Mo2GaC has a band gap of 0 eV. It is a metal. Dy4GaSbS9 is a semiconductor whose band gap is 2.58 eV.